Experimental results

Na2SO4 | lab-measured | heat of fusion 23 kJ/mol
Pu | lab-measured | heat of fusion 2.8 kJ/mol
LiNO3(H2O)3 | lab-measured | heat of fusion 36 kJ/mol
MgO (Fm-3m, periclase) | lab-measured | heat of fusion 78 kJ/mol
LaF3 | lab-measured | heat of fusion 50 kJ/mol
H2SO4(H2O) | lab-measured | heat of fusion 19 kJ/mol
NH3 (solid, at melting point) | lab-measured | heat of fusion 5.7 kJ/mol
ZnF2 | lab-measured | heat of fusion 42 kJ/mol
Au (fcc) | lab-measured | heat of fusion 13 kJ/mol
CdSe | lab-measured | heat of fusion 45 kJ/mol
NaClO3 (P213, G0_3) | lab-measured | heat of fusion 23 kJ/mol
LiBr (Fm-3m, B1) | lab-measured | heat of fusion 18 kJ/mol